Reported measurements

Bi2BaTa2O9 (I4/mmm, Aurivillius, tetragonal) | lab-measured | unit cell a = 3.935 Å, c = 25.568 Å
GdI3 (R-3, powder, BiI3 type) | lab-measured | unit cell a = 7.551 Å, c = 20.85 Å